The band gap is 2.21 eV for CuAl0.5Ga0.5Se2 and 0 eV for PrTi₂Al₂₀.